Experiment gives Pt0.798Ir0.202 (273 to 1773 K) a linear thermal expansion coefficient of 10.33 10⁻⁶/K.
Experiments find that Al2O3 (commercial packaging insulator) has a linear thermal expansion coefficient of 6.8 10⁻⁶/K.
Experiments find that AlPO4 (berlinite, first-order coefficient, along c) has a linear thermal expansion coefficient of 9.7 10⁻⁶/K.
Experiment gives SiO2 (quartz, in the basal plane, 473 K) a linear thermal expansion coefficient of 17.9 10⁻⁶/K.
Experiment gives Al2O3 (ceramic) a linear thermal expansion coefficient of 7.3 10⁻⁶/K.
Experiments find that V (294 K) has a linear thermal expansion coefficient of 8.93 10⁻⁶/K.
Experiments find that WO3 (293 K) has a linear thermal expansion coefficient of 16.4 10⁻⁶/K.
Experiments find that Zn (polycrystal, textured sheet rolled to 2.27 mm, along transverse direction) has a linear thermal expansion coefficient of 18.7 10⁻⁶/K.
Experiments find that W (polycrystal, hard sheet) has a linear thermal expansion coefficient of 4.32 10⁻⁶/K.
Experiment gives Ca0.025Mg2Al4.05Si4.95O18 (hexagonal cordierite (indialite structure), average over axes, (2a+c)/3, 298 to 1083 K) a linear thermal expansion coefficient of 1.77 10⁻⁶/K.
Experiments find that Al2O3 (ceramic, 99.8% alumina, sintered, not fully dense, 298 to 473 K) has a linear thermal expansion coefficient of 6.7 10⁻⁶/K.
Experiments find that CaSiO3 (α, 298 to 773 K) has a linear thermal expansion coefficient of 9.9 10⁻⁶/K.